{"formula": "Ti (polycrystal, commercially pure, 99.5% Ti, wrought, 293 to 588 K)", "source": "experimental", "linear thermal expansion coefficient [10⁻⁶/K]": 9.2}
{"formula": "Sr2Co1.2Mo0.8O6 (perovskite, oxygen-deficient, in air, 873 to 1173 K)", "source": "experimental", "linear thermal expansion coefficient [10⁻⁶/K]": 16}
{"formula": "Be (hcp, 293 K)", "source": "experimental", "linear thermal expansion coefficient [10⁻⁶/K]": 12}
{"formula": "C (graphite, along c, 273 to 1273 K)", "source": "experimental", "linear thermal expansion coefficient [10⁻⁶/K]": 27}
{"formula": "Cr2GeC (211 MAX phase, along c)", "source": "experimental", "linear thermal expansion coefficient [10⁻⁶/K]": 18}
{"formula": "ZnO (P63mc, wurtzite, along a, 300 K)", "source": "experimental", "linear thermal expansion coefficient [10⁻⁶/K]": 6.5}
{"formula": "Nb0.911U0.089 (well-annealed alloy, 80Nb-20U by weight, provisional values, 293 K)", "source": "experimental", "linear thermal expansion coefficient [10⁻⁶/K]": 7.8}
{"formula": "Al2SiO4F2 (topaz, first principal axis)", "source": "experimental", "linear thermal expansion coefficient [10⁻⁶/K]": 5.9}
{"formula": "S (orthorhombic)", "source": "experimental", "linear thermal expansion coefficient [10⁻⁶/K]": 74}
{"formula": "CaHfO3 (298 K)", "source": "experimental", "linear thermal expansion coefficient [10⁻⁶/K]": 9.8}
{"formula": "Al2O3 (along c, 273 to 500 K)", "source": "experimental", "linear thermal expansion coefficient [10⁻⁶/K]": 6.9}
{"formula": "TiO2 (P42/mnm, rutile, along c, 299 to 1383 K)", "source": "experimental", "linear thermal expansion coefficient [10⁻⁶/K]": 11}
{"formula": "NaF (300 K)", "source": "experimental", "linear thermal expansion coefficient [10⁻⁶/K]": 33}
{"formula": "Mn3Cu0.5Ge0.5N (antiperovskite, 298 K)", "source": "experimental", "linear thermal expansion coefficient [10⁻⁶/K]": -12}
{"formula": "KCl (550 K)", "source": "experimental", "linear thermal expansion coefficient [10⁻⁶/K]": 46}
{"formula": "Ca (273 to 294 K)", "source": "experimental", "linear thermal expansion coefficient [10⁻⁶/K]": 22}